Values from experiment

compound & method & longitudinal speed of sound [km/s] \\
\hline
RbBr (Fm-3m, rock salt, Hill average of single-crystal constants, 295 K) & experiment & 2.585 \\
Pb5Ge3O11 (trigonal, Hill average of single-crystal constants, adiabatic, 298 K) & experiment & 3.119 \\
B4C (ceramic, elastic shock wave velocity) & experiment & 13.3 \\
Al2O3 (corundum) & experiment & 11.15 \\